Laboratory data

- Ag3AsS3 (proustite, constant strain, along c): static permittivity (experimental) 18
- BaTi4O9 (ceramic, at 7 GHz): static permittivity (experimental) 38
- LiGaO2 (constant stress, along c, 298 K): static permittivity (experimental) 9.5
- Li2B4O7 (along c): static permittivity (experimental) 8.2
- PbI2 (along c): static permittivity (experimental) 9.3
- Pb0.63Ca0.37ZrO3 (ceramic, microwave frequency): static permittivity (experimental) 110
- Sr(Li0.23Nb0.69Ti0.08)O3 (ceramic, cubic perovskite, at 9 GHz): static permittivity (experimental) 41.8
- PbZrO3 (ceramic, doped with small amounts of MnO and CeO2, at 850 MHz): static permittivity (experimental) 113
- LiTaO3 (at 1 kHz, approximate, 298 K): static permittivity (experimental) 47
- S (amorphous, 298 K): static permittivity (experimental) 4
- Pb(Mg0.3333Nb0.6667)O3 (perovskite, relaxor, 298 K): static permittivity (experimental) 13500
- Cu2O: static permittivity (experimental) 7.6
- CsF (300 K): static permittivity (experimental) 8.108
- ZnS (FLIR grade, at 35 GHz): static permittivity (experimental) 8.35
- MgTiO3 (geikielite): static permittivity (experimental) 17
- Sr0.75Ba0.25Nb2O6 (tetragonal 4mm, in the basal plane): static permittivity (experimental) 700
- Ba4La2Ti3Nb2O18 (ceramic, at 5.1 GHz): static permittivity (experimental) 55.1
- K2Ni(SO4)2(H2O)6 (along b): static permittivity (experimental) 6.37
- SiO2 (amorphous, vitreous silica, at 8600 MHz, synthetic Type III, 298 K): static permittivity (experimental) 3.82
- (NH4)2SO4 (orthorhombic, along a, 298 K): static permittivity (experimental) 8.6
- PbSc0.5Ta0.5O3 (film, sol-gel film on Pt/Si, 700 C, induced pyroelectric mode): static permittivity (experimental) 900
- CdTe: static permittivity (experimental) 9.6
- Mg5Ta4O15 (Cmcm, ceramic, pseudo-brookite, microwave frequency): static permittivity (experimental) 11
- LiNbO3 (clamped, congruent, 1 mol% ZrO2, along c, 298 K): static permittivity (experimental) 30
- NaH3(SeO3)2 (eps11 component, approximate, 200 kHz, 273 K): static permittivity (experimental) 75
- La2Ti2O7 (ceramic, perovskite layer): static permittivity (experimental) 60
- Zn0.4Al2.4O4 (ceramic, spinel, microwave frequency): static permittivity (experimental) 8.2
- KAl2(AlSi3O10)(OH)2 (muscovite, at 10 MHz and 3 GHz, ruby mica, 298 K): static permittivity (experimental) 5.4
- Ho2O3 (polycrystal, 298 K): static permittivity (experimental) 13.1
- Gd0.1Hf0.9O1.95 (film, cubic/tetragonal, oxygen content by charge balance, printed as Ox): static permittivity (experimental) 30
- Ba0.85Ca0.15Zr0.1Ti0.9O3 (ceramic): static permittivity (experimental) 3060
- Dy(Mg0.5Ti0.5)O3 (ceramic, at microwave frequency): static permittivity (experimental) 23